- K0.8Hg3.6Sn2S8 (β): band gap (measured) 2.78 eV
- I2 (approximate value, along in the layer planes): band gap (measured) 1.3 eV
- ZnO (direct, 298 K): band gap (measured) 3.44 eV
- CuAlTe2 (chalcopyrite): band gap (measured) 2.06 eV